Measured properties

Q: What Debye temperature has been measured for FeSb2 (Pnnm, polycrystal, marcasite, from Mössbauer centre shift, Fe site)?
A: 372 K.